Experiments find that Cu2HgSnSe4 (tetragonal, calculated from lattice parameters) has a density of 6.514 g/cm³.